Measured properties

According to lab measurements, Be (approximate handbook value) has a density of 1840 kg/m³. According to lab measurements, U (Cmcm, orthorhombic α (A20), 293 K) has a density of 18950 kg/m³. According to lab measurements, CoCl2(H2O)6 has a density of 1930 kg/m³. In the laboratory, Fe (673 K) shows a density of 7754 kg/m³. According to lab measurements, Dy2O3 (Ia-3, cubic, Mn2O3 type) has a density of 8300 kg/m³. According to lab measurements, As2O3 (293 K) has a density of 3860 kg/m³. According to lab measurements, Ca4Al2C0.5O8(H2O)12 (AFm) has a density of 1984 kg/m³. In the laboratory, C (graphite, near eutectic temperature with iron) shows a density of 2110 kg/m³. In the laboratory, Lu2Ti2O7 (Fd-3m) shows a density of 7290 kg/m³. According to lab measurements, Lu (P63/mmc, hcp) has a density of 9800 kg/m³. According to lab measurements, Bi8TiO14 (I23) has a density of 8930 kg/m³. According to lab measurements, Rh (1600 K) has a density of 11880 kg/m³. According to lab measurements, Au (commercially pure) has a density of 19300 kg/m³. In the laboratory, SiO2 (amorphous, silica glass, 300 K) shows a density of 2190 kg/m³. In the laboratory, Nd (α, dhcp, 298 K) shows a density of 7007 kg/m³. According to lab measurements, Pb (293 K) has a density of 11320 kg/m³. According to lab measurements, K (at STP) has a density of 860 kg/m³. In the laboratory, VC shows a density of 5770 kg/m³. In the laboratory, C (graphite, pyrolytic graphite, 300 K) shows a density of 2210 kg/m³. In the laboratory, CdBr2 (298 K) shows a density of 5192 kg/m³. According to lab measurements, Fe (293 K) has a density of 7898 kg/m³. In the laboratory, Ge2Sb2Te5 (amorphous, film, 298 K) shows a density of 5870 kg/m³. According to lab measurements, MoSi2 (theoretical, fully dense) has a density of 6240 kg/m³. According to lab measurements, CdI2 (303 K) has a density of 5670 kg/m³.